Laboratory data

| composition | unit cell, measured |
|---|---|
| Ca2Mg5Si8O22(OH)2 (tremolite, 298 K) | a = 9.82 Å, b = 18.05 Å, c = 5.28 Å |
| Bi2Pd (β, tetragonal) | a = 3.362 Å |
| CsTmSiS4 (orthorhombic) | a = 6.303 Å, b = 6.647 Å, c = 17.629 Å |
| Tl2Ba2Ca2Cu3O10 (2223, tetragonal) | a = 3.8 Å, c = 35.4 Å |
| BaCe0.9Gd0.1O2.95 (orthorhombic perovskite) | a = 8.773 Å, b = 6.244 Å, c = 6.22 Å |
| RbAlF4 (P4/mbm, TlAlF4-related) | a = 5.125 Å, c = 6.283 Å |
| LiFePO4 (powder, olivine, Li:Fe 1.02, with Li3PO4 second phase) | a = 10.323 Å, b = 6.004 Å, c = 4.69 Å |
| BaNa2Al4Si4O16 (banalsite, orthorhombic) | a = 8.5 Å, b = 9.97 Å, c = 16.72 Å |
| CuPb6Te4O18(OH)2 (housleyite, monoclinic) | a = 7.855 Å, b = 10.484 Å, c = 11.043 Å |
| Si (face-centered cubic) | a = 5.43 Å |
| Ca5(PO4)3F (P63/m, fluorapatite, natural sedimentary apatite, near-fluorapatite composition) | c = 6.886 Å |
| Pb5Bi2S8 (orthorhombic) | a = 13.56 Å, b = 28.05 Å, c = 4.14 Å |